Laboratory data

By experiment, one obtains for RbI a melting point of 641 °C.
Measurements on GdCl3 yield a melting point of 632 °C.
Measurements on AsI3 yield a melting point of 140.9 °C.
Measurements on ThO2 yield a melting point of 3330 °C.
Measurements on OsO3F2 yield a melting point of 171 °C.
By experiment, one obtains for Gd (Im-3m, bcc) a melting point of 1313 °C.
By experiment, one obtains for Ir3Si5 a melting point of 1400 °C.
By experiment, one obtains for Tc (P63/mmc, hcp) a melting point of 2230 °C.
By experiment, one obtains for FeS (NiAs type) a melting point of 1196 °C.
By experiment, one obtains for LaCl3 (P63/m) a melting point of 859 °C.
Measurements on RbLiMgP2O7 yield a melting point of 757 °C.
By experiment, one obtains for LuI3 (Ce-doped) a melting point of 1050 °C.
Measurements on Zn2SiO4 (willemite, trigonal) yield a melting point of 1509 °C.
Measurements on Ca3Al2O6 (cubic, β form) yield a melting point of 1535 °C.
By experiment, one obtains for GeFCl3 a melting point of -49.8 °C.
Measurements on Hg2I2 yield a melting point of 290 °C.